Laboratory data

As measured, SiC (P63mc, 6H, p-type, with Cu, 300 K) is found to have a Schottky barrier for holes of 1.39 eV.
As measured, Si (with Al) is found to have a Schottky barrier for holes of 0.4 eV.
GaSb (excess group-V element expected at interface, with Au) was studied experimentally, and its Schottky barrier for holes equals 0.1 eV.
InAs (p-type, with Au, 77 K) was studied experimentally, and its Schottky barrier for holes equals 0.47 eV.
C (film, diamond, polycrystalline film, with Au) was studied experimentally, and its Schottky barrier for holes equals 1.13 eV.
SiC (P63mc, 6H, p-type, annealed at 700 C, with CoSi2) was studied experimentally, and its Schottky barrier for holes equals 1.9 eV.
As measured, Ge (interface Fermi level above valence-band maximum, with Au) is found to have a Schottky barrier for holes of 0.07 eV.
C (Fd-3m, (001) face, diamond, hydrogen-terminated surface, with Zn) was studied experimentally, and its Schottky barrier for holes equals 0.92 eV.
As measured, Si ((111) face, epitaxial MBE silicide film, Si-deficient ErSi2-x, with ErSi2, 298 K) is found to have a Schottky barrier for holes of 0.74 eV.
As measured, Si ((111) face, p-type Si, Sb thickness in monolayer regime, with Sb) is found to have a Schottky barrier for holes of 0.6 eV.
As measured, CdTe (interface Fermi level above valence band maximum, with Au) is found to have a Schottky barrier for holes of 0.68 eV.
As measured, Si (p-type, with Al) is found to have a Schottky barrier for holes of 0.57 eV.
As measured, Si (amorphous, film, a-Si:H, hydrogenated amorphous Si, p-type, no intentional insulating layer, with Y) is found to have a Schottky barrier for holes of 0.94 eV.
CuInSe2 (film, 6.9e+18 carriers per cm³, chalcopyrite, as-deposited polycrystalline electrodeposited film, Cu/In 0.97, ideality factor much greater than one, with Al, 298 K) was studied experimentally, and its Schottky barrier for holes equals 0.55 eV.
Ge (deduced from a Mn5Ge3/n-Ge diode, with Mn5Ge3) was studied experimentally, and its Schottky barrier for holes equals 0.1 eV.
As measured, Si ((100) face, p-type Si, single-crystal orthorhombic epitaxial silicide, with GdSi2) is found to have a Schottky barrier for holes of 0.67 eV.